Experimental results

- NaAlSi3O8 (high albite, 298.15 K): formation enthalpy (measured) -3910 kJ/mol
- (NH4)3PO4(H2O)3 (298 K): formation enthalpy (measured) -2556 kJ/mol
- Re2O7 (298 K): formation enthalpy (measured) -1245 kJ/mol
- H3AsO4 (298 K): formation enthalpy (measured) -900 kJ/mol
- BeSeO4 (298.15 K): formation enthalpy (measured) -890.36 kJ/mol
- SbI3 (BiI3 type): formation enthalpy (measured) -100 kJ/mol
- SbI3 (298 K): formation enthalpy (measured) -100.5 kJ/mol
- Cr5O12 (298 K): formation enthalpy (measured) -2888.9 kJ/mol